According to lab measurements, PbZr0.57Ti0.43O3 (ceramic, sintered in oxygen, poled at 4 MV/m) has a piezoelectric coefficient d31 of -60 pC/N.

According to lab measurements, K2.89Li1.55Nb5.11O15 (tetragonal) has a piezoelectric coefficient d31 of -14 pC/N.

In the laboratory, CdS (hexagonal 6mm) shows a piezoelectric coefficient d31 of -5 pC/N.

In the laboratory, BaTiO3 (ceramic, polarized ceramic) shows a piezoelectric coefficient d31 of -79 pC/N.

According to lab measurements, GaN (298 K) has a piezoelectric coefficient d31 of -1.9 pC/N.

According to lab measurements, Na0.5K0.5NbO3 (ceramic, poled ceramic) has a piezoelectric coefficient d31 of -51 pC/N.

According to lab measurements, PbZr0.52Ti0.48O3 (film, composition only near morphotropic boundary, sputtered, unpoled, c-axis oriented) has a piezoelectric coefficient d31 of -100 pC/N.

According to lab measurements, Pb0.988(Ti0.48Zr0.52)0.976Nb0.024O3 (ceramic, poled soft PZT) has a piezoelectric coefficient d31 of -171 pC/N.

In the laboratory, Na0.5K0.5NbO3 (ceramic, hot-pressed, poled) shows a piezoelectric coefficient d31 of -51 pC/N.

In the laboratory, Pb(Mg0.3333Nb0.6667)0.67Ti0.33O3 (rhombohedral perovskite, polydomain, poled along [001], macroscopic 4mm, 298 K) shows a piezoelectric coefficient d31 of -1330 pC/N.

In the laboratory, K0.5Na0.5NbO3 (ceramic, 0.5 mol% K4CuNb8O23 added, poled, 298 K) shows a piezoelectric coefficient d31 of -32 pC/N.

According to lab measurements, Pb(Zr0.95Ti0.05)O3 (R3c, ceramic, rhombohedral R3c, poled, doped with about 2% Nb) has a piezoelectric coefficient d31 of -16 pC/N.

According to lab measurements, Ag3AsS3 (R3c, proustite) has a piezoelectric coefficient d31 of -13.8 pC/N.

According to lab measurements, AlN (typical value) has a piezoelectric coefficient d31 of -3 pC/N.

In the laboratory, BaTiO3 (ceramic, 298 K) shows a piezoelectric coefficient d31 of -75 pC/N.

In the laboratory, Pb(Mg0.24Nb0.48Ti0.28)O3 (perovskite, 3m, [111]-poled, single-domain, 298 K) shows a piezoelectric coefficient d31 of -43 pC/N.